According to lab measurements, LiCl has a bulk modulus of 29 GPa. According to lab measurements, GaAs has a bulk modulus of 75 GPa. According to lab measurements, Ta (powder, isothermal, Birch-Murnaghan fit with K' fixed at 3.80) has a bulk modulus of 195 GPa. According to lab measurements, Al has a bulk modulus of 77 GPa. According to lab measurements, NaCl (adiabatic, 300 K) has a bulk modulus of 25 GPa. In the laboratory, MgGeO3 (powder, ilmenite structure, isothermal) shows a bulk modulus of 195 GPa. In the laboratory, Ne (solid, 13.5 K) shows a bulk modulus of 1 GPa. In the laboratory, Fe0.92O (Fm-3m, rock-salt (B1), isothermal, pressure derivative fixed at 4, 298 K) shows a bulk modulus of 147 GPa. According to lab measurements, CaHPO4(H2O)2 (powder, isotropic compact, extrapolated from high pressure to full density) has a bulk modulus of 55 GPa. In the laboratory, Rb (body-centered cubic) shows a bulk modulus of 3.1 GPa. In the laboratory, H2O (ice) shows a bulk modulus of 8 GPa. According to lab measurements, KCl (adiabatic, 523 K) has a bulk modulus of 16 GPa. According to lab measurements, Mg2Si2O6 (Pbca, orthoenstatite) has a bulk modulus of 115 GPa. According to lab measurements, CuGe2P3 (F-43m, E1, F-43m) has a bulk modulus of 87 GPa. According to lab measurements, BaSO4 (barite, isotropic polycrystal average) has a bulk modulus of 53 GPa. According to lab measurements, Ni2SiO4 (Fd-3m, γ (spinel), isothermal, K' fixed at 4.0, 298 K) has a bulk modulus of 214 GPa. In the laboratory, CaF2 (Fm-3m, fluorite, isothermal, from single-crystal elastic constants, 295.5 K) shows a bulk modulus of 82 GPa. In the laboratory, Cr2AlC shows a bulk modulus of 165 GPa. According to lab measurements, Mo has a bulk modulus of 262 GPa. According to lab measurements, NaCl0.885Br0.115 (Fm-3m, rock salt, isothermal, from single-crystal elastic constants, 300 K) has a bulk modulus of 23 GPa. In the laboratory, Ga (298 K) shows a bulk modulus of 57 GPa. In the laboratory, Na (298 K) shows a bulk modulus of 6.4 GPa. In the laboratory, HgIn2Te4 (I-42m, defect stannite, 77 K) shows a bulk modulus of 30 GPa. In the laboratory, Cu shows a bulk modulus of 125 GPa. According to lab measurements, ZnSe (F-43m, cubic ZnS type, mean cation polyhedral modulus, equals crystal's by symmetry) has a bulk modulus of 60 GPa. According to lab measurements, LiTaO3 (trigonal, Hill average of measured adiabatic single-crystal elastic constants, 298 K) has a bulk modulus of 126 GPa. In the laboratory, Pt (fcc) shows a bulk modulus of 278 GPa. In the laboratory, Zr3N4 (cubic) shows a bulk modulus of 224 GPa. According to lab measurements, U (polycrystal, α-rolled at 600 C, 298 K) has a bulk modulus of 105 GPa. In the laboratory, GaN (recommended rounded value) shows a bulk modulus of 200 GPa. According to lab measurements, SiO2 (polycrystal, α quartz, adiabatic, polycrystalline average, 298 K) has a bulk modulus of 38 GPa. In the laboratory, Au (cubic, 298 K) shows a bulk modulus of 174 GPa.